By experiment, one obtains for Al (isotropic) a Poisson's ratio of 0.345. By experiment, one obtains for Mn a Poisson's ratio of 0.236. By experiment, one obtains for Fe (300 K) a Poisson's ratio of 0.288. Measurements on NbC0.99 (used for 600 C calculation) yield a Poisson's ratio of 0.24. By experiment, one obtains for (Mg0.91Fe0.081)2SiO4 (olivine, Hill average of single-crystal constants, 298 K) a Poisson's ratio of 0.245. By experiment, one obtains for Si3N4 (298 K) a Poisson's ratio of 0.26. Measurements on Cu yield a Poisson's ratio of 0.346. By experiment, one obtains for CaF2 (polycrystal, hot forged) a Poisson's ratio of 0.28.